Experimental results

According to lab measurements, Fe0.747Ni0.25Mo0.003 (for Fe, 1273 to 1473 K) has an activation energy of diffusion of 68 kcal/mol. According to lab measurements, Ti (polycrystal, β, Fe-55 tracer, for Fe, 1173 to 1523 K) has an activation energy of diffusion of 32 kcal/mol. According to lab measurements, Ti (polycrystal, β, high-energy term of two-exponential fit, for Ta, 1187 to 1873 K) has an activation energy of diffusion of 74 kcal/mol. According to lab measurements, Cu (for Fe, 733 to 1343 K) has an activation energy of diffusion of 52 kcal/mol. According to lab measurements, Sn (for Cd, along c, 463 to 498 K) has an activation energy of diffusion of 28 kcal/mol. According to lab measurements, Nb0.53Ti0.47 (for Nb, 1513 to 2063 K) has an activation energy of diffusion of 65 kcal/mol. According to lab measurements, PbTe (for Sn, 523 to 773 K) has an activation energy of diffusion of 36 kcal/mol. According to lab measurements, Na2Si2O5 (amorphous, glass, self-diffusion, for Na, 493 to 673 K) has an activation energy of diffusion of 16 kcal/mol. According to lab measurements, MgO (for Mg) has an activation energy of diffusion of 73 kcal/mol. In the laboratory, Ni (polycrystal, for U, 1248 to 1348 K) shows an activation energy of diffusion of 56 kcal/mol. According to lab measurements, SiO2 (β-quartz, for Na, along c) has an activation energy of diffusion of 12 kcal/mol. In the laboratory, Ti (Im-3m, β (bcc), high-temperature range of non-Arrhenius data, single-process fit, for Nb, 1673 to 1923 K) shows an activation energy of diffusion of 57 kcal/mol.